Measured properties

[experimental] Li2SO4(H2O) (293 K): elastic constant C11 = 52 GPa
[experimental] NaCl (cubic, 298 K): elastic constant C11 = 49 GPa
[experimental] NH4H2PO4 (293 K): elastic constant C11 = 69 GPa
[experimental] CaSO4 (orthorhombic, 298 K): elastic constant C11 = 94 GPa
[experimental] Al2O3 (α): elastic constant C11 = 497 GPa
[experimental] C (Fd-3m, diamond, 296 K): elastic constant C11 = 1080 GPa
[experimental] Al63.5Cu24.5Fe12 (icosahedral quasicrystal, 298 K): elastic constant C11 = 230 GPa
[experimental] MgO (Fm-3m, periclase, 298 K): elastic constant C11 = 286 GPa
[experimental] Mg (hexagonal): elastic constant C11 = 59 GPa